{"formula": "CuCr2O4 (2p3/2, for Cu)", "source": "lab-measured", "core-level binding energy [eV]": 934.6}
{"formula": "Sn (N1 (4s), for Sn)", "source": "lab-measured", "core-level binding energy [eV]": 137}